LiB3O5 (at 500 nm, least principal value, 298 K) by measurement -> refractive index 1.6
K2H2P2O6(H2O)3 (at 589 nm, orthorhombic, least principal value) by measurement -> refractive index 1.5
LiYF4 (at 1053 nm) by measurement -> refractive index 1.4
BaB2O4 (at 266 nm, β, along c) by measurement -> refractive index 1.6
Al(OH)3 (at 589 nm, nordstrandite, greatest principal value) by measurement -> refractive index 1.6
TeO2 (uniaxial, in the basal plane) by measurement -> refractive index 2.3
Te (at 10600 nm, trigonal, in the basal plane) by measurement -> refractive index 4.8
Cr2O3 (corundum) by measurement -> refractive index 2.5